Values from experiment

Measurements on Li3CdB3O7 yield a unit cell of a = 10.23 Å, b = 10.74 Å, c = 5.28 Å.

By experiment, one obtains for Cu0.05Mg0.95O (powder) a unit cell of a = 4.212 Å.

Measurements on FeSi2O5(OH) (ferripyrophyllite, monoclinic) yield a unit cell of a = 5.26 Å, b = 9.1 Å, c = 19.1 Å.

By experiment, one obtains for (NH4)3CeF7(H2O) a unit cell of a = 11.064 Å, b = 12.104 Å, c = 7.134 Å.

By experiment, one obtains for Rb2CO3 (P63/mmc, α, 793 K) a unit cell of c = 7.78 Å.

Measurements on K2UF6 (β2, hexagonal) yield a unit cell of a = 6.53 Å, c = 4.04 Å.

Measurements on Bi2MoO6 (γ, koechlinite) yield a unit cell of c = 5.483 Å.

By experiment, one obtains for AgI (Im-3m, α) a unit cell of a = 5.106 Å.

Measurements on LuRu2 (P63/mmc, MgZn2 type (C14)) yield a unit cell of a = 5.213 Å, c = 8.732 Å.

By experiment, one obtains for Ti (β, bcc, high-temperature phase) a unit cell of a = 3.32 Å.

Measurements on Sm (R-3m, rhombohedral) yield a unit cell of a = 3.611 Å, c = 26.22 Å.

By experiment, one obtains for FeOOH (α) a unit cell of a = 4.64 Å, b = 10 Å, c = 3.03 Å.

Measurements on Ca4Ti3O10 (Ruddlesden-Popper n=3, Pcab setting, long axis b) yield a unit cell of a = 5.408 Å, b = 27.143 Å, c = 5.434 Å.

Measurements on Ca2.85Mg0.06Fe0.03Al0.05Si0.92S0.04O5 (powder, M1 monoclinic, supercell, Z = 18) yield a unit cell of a = 27.874 Å, b = 7.059 Å, c = 12.258 Å.

By experiment, one obtains for PrGa2 (P6/mmm, C32) a unit cell of a = 4.28 Å, c = 4.28 Å.

Measurements on Cu2HgGeS4 (tetragonal, low-temperature modification) yield a unit cell of c = 10.55 Å.

By experiment, one obtains for KAlSi2O6 (Ia-3, cubic (high leucite), high-temperature phase, stable above 650 C) a unit cell of a = 13.574 Å.

Measurements on Th2Zn17 (hexagonal) yield a unit cell of a = 9.03 Å, c = 13.2 Å.

By experiment, one obtains for NdRb(PO3)4 (type IV) a unit cell of a = 10.461 Å, b = 9.041 Å, c = 10.983 Å.

By experiment, one obtains for Rh2P (Fm-3m, fluorite type) a unit cell of a = 5.516 Å.

Measurements on S (orthorhombic, 298 K) yield a unit cell of a = 10.47 Å.

Measurements on Ni2P (P-62m, Fe2P type) yield a unit cell of a = 5.865 Å.

Measurements on Nb0.95W0.05 yield a unit cell of a = 3.272 Å.

Measurements on Sr (β, hcp) yield a unit cell of a = 4.31 Å, c = 7.05 Å.

By experiment, one obtains for RbH a unit cell of a = 6.037 Å.

Measurements on CuTmPbSe3 (orthorhombic) yield a unit cell of a = 10.447 Å, b = 4.04 Å, c = 13.423 Å.

Measurements on RbCaF3 (perovskite) yield a unit cell of a = 4.452 Å.

Measurements on ThOSe (P4/nmm, PbFCl type) yield a unit cell of a = 4.038 Å, c = 7.019 Å.

Measurements on Sm2Fe17N2.6 (R-3m, Th2Zn17 type) yield a unit cell of a = 8.71 Å, c = 12.61 Å.

Measurements on In5Bi3 yield a unit cell of a = 8.544 Å, c = 12.68 Å.

Measurements on ZnS (F-43m, zincblende, pure end member of linear composition fit) yield a unit cell of a = 5.409 Å.

Measurements on BaS3 (oP16) yield a unit cell of a = 8.34 Å, b = 9.66 Å, c = 4.83 Å.